{"formula": "Ni (highest-purity specimen, 300 K)", "source": "experimental", "thermal conductivity [W/(m K)]": 91}
{"formula": "GdB6 (476 K)", "source": "experimental", "thermal conductivity [W/(m K)]": 22.4}
{"formula": "TiB2 (ceramic, 773 K)", "source": "experimental", "thermal conductivity [W/(m K)]": 64}
{"formula": "Ba3MgTa2O9 (perovskite, 1473 K)", "source": "experimental", "thermal conductivity [W/(m K)]": 2.6}
{"formula": "Al2O3 (R-3c, ceramic, α (corundum), about 99% pure, 293 K)", "source": "experimental", "thermal conductivity [W/(m K)]": 33.1}
{"formula": "Bi2Te3 (rhombohedral, approximate value, along c)", "source": "experimental", "thermal conductivity [W/(m K)]": 0.7}
{"formula": "Pu0.9665Ga0.0335 (Fm-3m, δ, fcc, from measured diffusivity and literature specific heat, 298 K)", "source": "experimental", "thermal conductivity [W/(m K)]": 8.6}
{"formula": "UN (1073 K)", "source": "experimental", "thermal conductivity [W/(m K)]": 20.5}
{"formula": "Mn5Si3 (293 K)", "source": "experimental", "thermal conductivity [W/(m K)]": 6.699}
{"formula": "ZnO (hexagonal, mean over a and c axes, impurities below 2.5e18 cm-3, 80 K)", "source": "experimental", "thermal conductivity [W/(m K)]": 260}
{"formula": "LaCrO3 (ceramic, approximate typical value, dense, fine-grained, 1773 K)", "source": "experimental", "thermal conductivity [W/(m K)]": 3.6}
{"formula": "Be3Al2Si6O18 (beryl, natural aquamarine, along c, 311 K)", "source": "experimental", "thermal conductivity [W/(m K)]": 5.5}
{"formula": "BeO (ceramic, dense, fine-grained, typical value, 1273 K)", "source": "experimental", "thermal conductivity [W/(m K)]": 18}
{"formula": "BaGa4Se7 (monoclinic, along c, 298 K)", "source": "experimental", "thermal conductivity [W/(m K)]": 0.56}
{"formula": "Cu (polycrystal, 99.95% electrolytic, annealed, 293 K)", "source": "experimental", "thermal conductivity [W/(m K)]": 384}
{"formula": "Ge (300 K)", "source": "experimental", "thermal conductivity [W/(m K)]": 64.4}
{"formula": "Ca2Al2Si3O10(OH)2 (prehnite, 298 K)", "source": "experimental", "thermal conductivity [W/(m K)]": 3.57}
{"formula": "VSi2 (293 K)", "source": "experimental", "thermal conductivity [W/(m K)]": 11.9}
{"formula": "B (273 K)", "source": "experimental", "thermal conductivity [W/(m K)]": 32}
{"formula": "Ag (295.2 K)", "source": "experimental", "thermal conductivity [W/(m K)]": 397.3}
{"formula": "Al2O3 (average value, 293 K)", "source": "experimental", "thermal conductivity [W/(m K)]": 29.249}
{"formula": "Bi (polycrystal, 200 K)", "source": "experimental", "thermal conductivity [W/(m K)]": 9.7}
{"formula": "SiO2 (quartz, mean over directions, natural, 298 K)", "source": "experimental", "thermal conductivity [W/(m K)]": 7.7}
{"formula": "InAs (polycrystal)", "source": "experimental", "thermal conductivity [W/(m K)]": 26.8}
{"formula": "UO2 (unirradiated, corrected to theoretical density, 523 K)", "source": "experimental", "thermal conductivity [W/(m K)]": 5.07}
{"formula": "Cu (500 K)", "source": "experimental", "thermal conductivity [W/(m K)]": 386}
{"formula": "Sr8Ga16Ge30 (Pm-3n, type-I clathrate, 298 K)", "source": "experimental", "thermal conductivity [W/(m K)]": 1}
{"formula": "Pt (crucible material)", "source": "experimental", "thermal conductivity [W/(m K)]": 69.5}
{"formula": "HfN (approximate value, 2473 K)", "source": "experimental", "thermal conductivity [W/(m K)]": 43.9}
{"formula": "KI (polycrystal, pressed at 8000 atm, 83 K)", "source": "experimental", "thermal conductivity [W/(m K)]": 12.1}
{"formula": "TaB2 (ceramic, pressed and sintered, 298 K)", "source": "experimental", "thermal conductivity [W/(m K)]": 11}
{"formula": "Os (cph, 273 to 373 K)", "source": "experimental", "thermal conductivity [W/(m K)]": 87}